Reported measurements

Measurements on MgAl2(PO4)2(OH)2 (lazulite, approximate value, natural mineral) yield a birefringence of 0.031.
Measurements on Be3Al2Si6O18 (P6/mcc, at 589 nm, beryl, natural aquamarine variety) yield a birefringence of 0.006.
By experiment, one obtains for CdS (P63mc, at 600 nm, wurtzite) a birefringence of 0.018.
By experiment, one obtains for MgSiO3 (at 589 nm, enstatite) a birefringence of 0.009.
By experiment, one obtains for CaCO3 (R-3c, calcite, extreme red light) a birefringence of 0.17.
By experiment, one obtains for Zn2Fe(PO4)2(H2O)4 (at 589 nm, phosphophyllite) a birefringence of 0.027.
By experiment, one obtains for Al2Si2O5(OH)4 (at 589 nm, kaolinite) a birefringence of 0.008.
Measurements on SrSO4 (Pnma, at 589 nm, celestite) yield a birefringence of 0.009.
Measurements on HIO3 (P212121, at 1064 nm, α) yield a birefringence of 0.14.
By experiment, one obtains for CoCO3 (sphaerocobaltite) a birefringence of 0.25.
Measurements on Al(OH)3 (at 589 nm, gibbsite, gamma minus alpha) yield a birefringence of 0.019.
By experiment, one obtains for Na2B4O5(OH)4(H2O)8 (at 589 nm, borax) a birefringence of 0.025.
By experiment, one obtains for Ba2NaNb5O15 (approximate, negative biaxial) a birefringence of 0.1.
By experiment, one obtains for BaB2O4 (at 266 nm, α) a birefringence of 0.15.
Measurements on Al2Si2O5(OH)4 (kaolin) yield a birefringence of 0.007.
By experiment, one obtains for Fe2O3 (R-3c, at 589 nm, hematite, uniaxial negative) a birefringence of 0.28.